composition, source, density [g/cm³]
ZrO2 (ceramic), experimental, 6
"NaBeSi3O7(OH) (C2/c, eudidymite, from X-ray cell)", experimental, 2.6
"UO4(H2O)4 (studtite, calculated from lattice constants)", experimental, 3.6
"Rb2Sn4S9 (orthorhombic, calculated from X-ray cell)", experimental, 3.4
"Na2GeS3 (monoclinic, calculated from lattice parameters)", experimental, 2.6
"UPb3 (Pm-3m, AuCu3 type, 298 K)", experimental, 13
"NbN (cubic, theoretical (X-ray) density)", experimental, 8.4
NbC, experimental, 7.6
Ti (initial density of shock samples), experimental, 4.5
K2(UO2)2(VO4)2(H2O)3 (carnotite), experimental, 4.5
"Gd3Ga5O12 (ceramic, cubic, Cr,Ce-doped)", experimental, 7.1
"P2O5 (M (rhombohedral), 300 K)", experimental, 2.3
"Ag (polycrystal, rod)", experimental, 11
"LaH3 (cubic, 298 K)", experimental, 5.4
"WB (Cmcm, β, orthorhombic Bf CrB-type)", experimental, 16
NaN(NO2)2, experimental, 2.1